In the laboratory, W2B5 (Mo2B5 type, hexagonal D8h, nominal formula, boron-deficient W2B5-x) shows a Young's modulus of 755 GPa. According to lab measurements, SiO2 (amorphous, approximate) has a Young's modulus of 70 GPa. According to lab measurements, Fe72.5Ga27.5 (Im-3m, A2, along [100]) has a Young's modulus of 22.28 GPa. In the laboratory, NaI (Fm-3m, polycrystal, NaCl structure, Voigt-Reuss-Hill average of single-crystal constants, 298 K) shows a Young's modulus of 21.85 GPa.